Measured properties

CoAl2O4 (Fd-3m, spinel) by measurement -> unit cell a = 8.08 Å
BaBe(PO4)F (I41/amd, babefphite) by measurement -> unit cell a = 4.89 Å, c = 16.74 Å